Experimental results

Q: What diffusion prefactor D0 has been measured for Fe3Al (Pm-3m, B2, approximate composition, for Fe)?
A: 3.8 cm²/s.

Task: give the experimental result for Co0.6964Ni0.301Si0.0026 (for Co, 1321 to 1519 K).
Answer: diffusion prefactor D0 0.78 cm²/s

Task: give the experimental result for Fe (polycrystal, α, paramagnetic, for Ni, 1073 to 1173 K).
Answer: diffusion prefactor D0 9.9 cm²/s

Q: What diffusion prefactor D0 has been measured for C (Fd-3m, diamond, 4He, natural carbonado, for He)?
A: 6.31e-14 cm²/s.

Task: give the experimental result for NaCl (for Co, 880 to 1030 K).
Answer: diffusion prefactor D0 0.008 cm²/s

Task: give the experimental result for Fe (α, paramagnetic, for Fe).
Answer: diffusion prefactor D0 2 cm²/s

Q: What diffusion prefactor D0 has been measured for Be (for Be, along c, 800 to 1300 K)?
A: 0.62 cm²/s.

Q: What diffusion prefactor D0 has been measured for In2O3 (for O)?
A: 0.029 cm²/s.

Task: give the experimental result for Si (amorphous, film, hydrogen-implanted a-Si, uncertain by factor 10, for H).
Answer: diffusion prefactor D0 4 cm²/s

Task: give the experimental result for Sn0.08Ti0.92 (β, interdiffusion, for Sn, 1363 to 1523 K).
Answer: diffusion prefactor D0 0.00027 cm²/s

Task: give the experimental result for Th (Fm-3m, fcc, for O).
Answer: diffusion prefactor D0 130 cm²/s

Task: give the experimental result for Zr (β, for U).
Answer: diffusion prefactor D0 0.46 cm²/s

Q: What diffusion prefactor D0 has been measured for SrO (for Sr, 1723 to 1873 K)?
A: 252 cm²/s.

Q: What diffusion prefactor D0 has been measured for InAs (for In, 1013 to 1173 K)?
A: 600000 cm²/s.

Q: What diffusion prefactor D0 has been measured for Al0.5Ni0.5 (polycrystal, for Ni, 1273 to 1623 K)?
A: 4.461 cm²/s.

Q: What diffusion prefactor D0 has been measured for Pd (low hydrogen concentration, for H)?
A: 0.0053 cm²/s.

Task: give the experimental result for V (for V).
Answer: diffusion prefactor D0 0.36 cm²/s

Task: give the experimental result for Ni (Fm-3m, fcc, self-diffusion, for Ni).
Answer: diffusion prefactor D0 1.9 cm²/s

Task: give the experimental result for Fe0.9853Mo0.0147 (polycrystal, paramagnetic range, for Fe, 953 to 1173 K).
Answer: diffusion prefactor D0 47.7 cm²/s

Q: What diffusion prefactor D0 has been measured for Cr0.0205Zr0.9795 (polycrystal, for Zr, 1200 to 1497 K)?
A: 0.00516 cm²/s.

Task: give the experimental result for GaAs (for Te, 1273 to 1423 K).
Answer: diffusion prefactor D0 0.15 cm²/s

Q: What diffusion prefactor D0 has been measured for GaSb (component labelled II, for Fe, 773 to 923 K)?
A: 500 cm²/s.

Q: What diffusion prefactor D0 has been measured for V (for D)?
A: 0.00037 cm²/s.

Task: give the experimental result for Fe (Im-3m, α, approximate value, for Fe).
Answer: diffusion prefactor D0 1.9 cm²/s

Q: What diffusion prefactor D0 has been measured for SiO2 (amorphous, dissolved O2 molecules, for O2, 1173 to 1373 K)?
A: 0.00028 cm²/s.

Task: give the experimental result for Fe0.869Cr0.131 (for Cr, 1173 to 1673 K).
Answer: diffusion prefactor D0 1.29 cm²/s

Task: give the experimental result for U (β, chemical diffusion, for H, 971 to 1023 K).
Answer: diffusion prefactor D0 0.00033 cm²/s

Q: What diffusion prefactor D0 has been measured for Ag0.9917Sn0.0083 (for Ag, 973 to 1123 K)?
A: 0.17 cm²/s.

Task: give the experimental result for Fe (α, extrapolated to zero Zn, paramagnetic region, for Zn, 1072 to 1169 K).
Answer: diffusion prefactor D0 60 cm²/s

Task: give the experimental result for Ni75.9Al24.1 (Pm-3m, L1_2, for Ga).
Answer: diffusion prefactor D0 780 cm²/s

Task: give the experimental result for Fe (α, bcc, for Fe).
Answer: diffusion prefactor D0 1.9 cm²/s

Task: give the experimental result for Si (intrinsic Si, neutral-vacancy component, for Sb).
Answer: diffusion prefactor D0 0.214 cm²/s